Measured properties

[measured] Sr (298 K): standard entropy = 52 J/(mol K)
[measured] NaN3 (298.15 K): standard entropy = 96.9 J/(mol K)
[measured] Ga (α, orthorhombic, 298 K): standard entropy = 40.88 J/(mol K)
[measured] CdSe (α, second-law evaluation, uncertainty 5, 298.15 K): standard entropy = 85.6 J/(mol K)
[measured] MgSiO3 (enstatite, 298 K): standard entropy = 67.86 J/(mol K)
[measured] KH2AsO4 (tetragonal): standard entropy = 155 J/(mol K)
[measured] Ti3O5 (298 K): standard entropy = 129.3 J/(mol K)
[measured] TaC (298 K): standard entropy = 42.37 J/(mol K)
[measured] In(OH)3 (cubic): standard entropy = 107 J/(mol K)
[measured] Na (cubic, 298 K): standard entropy = 51 J/(mol K)
[measured] KH2PO4 (tetragonal, 298 K): standard entropy = 134.9 J/(mol K)
[measured] CuCl (298 K): standard entropy = 83.7 J/(mol K)
[measured] EuO (cubic, 298 K): standard entropy = 81.6 J/(mol K)
[measured] Tl (298 K): standard entropy = 64.27 J/(mol K)
[measured] HfF4 (298 K): standard entropy = 113 J/(mol K)
[measured] Al2SiO5 (kyanite, 298 K): standard entropy = 85.6 J/(mol K)
[measured] CoO (298 K): standard entropy = 53 J/(mol K)
[measured] Li2S (298 K): standard entropy = 61 J/(mol K)
[measured] XeF6 (I): standard entropy = 210.38 J/(mol K)
[measured] CaCO3 (aragonite, 298 K): standard entropy = 87.99 J/(mol K)
[measured] HReO4 (298 K): standard entropy = 158 J/(mol K)
[measured] NaNO3 (II): standard entropy = 116.3 J/(mol K)
[measured] MnBr2(H2O)4 (monoclinic, 298 K): standard entropy = 293 J/(mol K)
[measured] MgF2 (P42/mnm, sellaite, 298 K): standard entropy = 57.2 J/(mol K)